Experimental results

According to lab measurements, SiC (ceramic, Be impurity) has a Young's modulus of 400 GPa.

In the laboratory, Bi2Se3 (film, Se-deficient, Bi-rich, c-axis-oriented film on InP(111)) shows a Young's modulus of 110.2 GPa.